Reported measurements

Ti0.85Fe0.15O2 (P42/mnm, polycrystal, rutile, sextet 3 of three, for Fe, 4.3 K) by measurement -> hyperfine field 44 T
Gd1.14Fe4B4 (Gd site, no applied field, for Gd, 4.2 K) by measurement -> hyperfine field 23 T
Gd3Fe5O12 (polycrystal, garnet, octahedral a site, for Fe, 300 K) by measurement -> hyperfine field 49 T
Gd2Fe14B (4c site, for Fe, 298 K) by measurement -> hyperfine field 29 T
BaCo0.2Zn0.2Ti0.4Fe11.2O19 (P63/mmc, polycrystal, M-type hexaferrite (magnetoplumbite), 12k' component of 12k site, for Fe, 298 K) by measurement -> hyperfine field 41 T
Fe3O4 (powder, magnetite, octahedral B site, natural magnetite in granite, for Fe, 298 K) by measurement -> hyperfine field 46 T
Fe2O3 (powder, hematite, natural hematite in soil sand fraction, for Fe, 298 K) by measurement -> hyperfine field 51 T
NdCo4B (1b site, for Nd, 4.2 K) by measurement -> hyperfine field 361 T
Ni (at dilute Ta impurity nucleus (181W-doped Ni source), field sign negative, in polarizing external field, for Ta, 298 K) by measurement -> hyperfine field 9 T
Fe2O3 (maghemite (γ), A (tetrahedral) site, for Fe, 300 K) by measurement -> hyperfine field 50 T
FeF2 (for Fe, 4.2 K) by measurement -> hyperfine field 33 T
MgO (Fe3+ impurity in MgO host, for Fe, 1.3 K) by measurement -> hyperfine field 55 T
SrFeO2.9 (tetragonally distorted perovskite, high-field Fe site of two, for Fe, 4 K) by measurement -> hyperfine field 42 T
Fe0.72Al0.18Si0.1 (powder, bcc disordered, mean of distribution, mechanically alloyed 24 h, nanocrystalline, for Fe) by measurement -> hyperfine field 26 T
DyCrO4 (powder, for Dy, 5 K) by measurement -> hyperfine field 555 T
SrRuO3 (perovskite, for Ru, 77 K) by measurement -> hyperfine field 32 T